Experimental results

- K4Fe(CN)6(H2O)3: density (lab-measured) 1.89 g/cm³
- CaHBr (P4/nmm, PbFCl type): density (lab-measured) 3.41 g/cm³
- Cs (Im-3m, bcc, 293 K): density (lab-measured) 1.873 g/cm³
- Si (P63/mmc, Si-IV (delta), hexagonal diamond): density (lab-measured) 2.33 g/cm³
- Al2SiO5 (P-1, kyanite, 298 K): density (lab-measured) 3.675 g/cm³
- Ca3Cl2CBN (orthorhombic): density (lab-measured) 2.53 g/cm³
- Li5Sn2 (R-3m): density (lab-measured) 3.56 g/cm³
- Am (P63/mmc, α, double hcp, 293 K): density (lab-measured) 13.6 g/cm³